Laboratory data

As measured, Ba0.5Sr0.5TiO3 (perovskite, theoretical (fully dense) density) is found to have a density of 5.63 g/cm³. As measured, Zr4Al3 is found to have a density of 5.3 g/cm³. KClO3 (P21/m, monoclinic) was studied experimentally, and its density equals 2.32 g/cm³. As measured, Sb (gray, rhombohedral) is found to have a density of 6.79 g/cm³.